Laboratory data

As measured, Er (P63/mmc, hcp) is found to have a Poisson's ratio of 0.24.

Si0.8Ge0.2 was studied experimentally, and its Poisson's ratio equals 0.24.

As measured, SiC (ceramic, α and β mixture, sintered and post-HIP, Al sintering aid) is found to have a Poisson's ratio of 0.16.

NaBr (polycrystal, 298 K) was studied experimentally, and its Poisson's ratio equals 0.25.

Ti (hcp) was studied experimentally, and its Poisson's ratio equals 0.34.

Mo (typical handbook value, wrought metal, 298 K) was studied experimentally, and its Poisson's ratio equals 0.32.

As measured, Ag (polycrystal, polycrystalline average) is found to have a Poisson's ratio of 0.36.

CdSe was studied experimentally, and its Poisson's ratio equals 0.37.

CaMgSi2O6 (diopside, isotropic Voigt-Reuss-Hill average from single-crystal elastic constants) was studied experimentally, and its Poisson's ratio equals 0.25.

SiO2 (amorphous, transparent fused silica) was studied experimentally, and its Poisson's ratio equals 0.17.

Lu (298 K) was studied experimentally, and its Poisson's ratio equals 0.261.

TiO2 (P42/mnm, rutile) was studied experimentally, and its Poisson's ratio equals 0.28.

As measured, Pu is found to have a Poisson's ratio of 0.15.

As measured, MgO (isotropic average from single-crystal constants, 300 K) is found to have a Poisson's ratio of 0.183.

As measured, Bi0.5Sb1.5Te3 (polycrystal, zone melted, parallel to growth direction) is found to have a Poisson's ratio of 0.24.

As measured, AlN (ceramic, hot pressed, typical value) is found to have a Poisson's ratio of 0.25.